Measured properties

## CaSiO3 (Pm-3m, cubic perovskite, isothermal, third-order Birch-Murnaghan fit, 300 K)
Experimental results
bulk modulus: 236 GPa

## BN (F-43m, cubic)
Experimental results
bulk modulus: 387 GPa

## Fe2SiO4 (γ, adiabatic, 298 K)
Experimental results
bulk modulus: 193 GPa

## (Mg0.6Fe0.4)2SiO4 (Fd-3m, ringwoodite, isothermal)
Experimental results
bulk modulus: 183 GPa